Measurements on Si (for Ga, 1300 to 1600 K) yield a diffusion prefactor D0 of 90 cm²/s.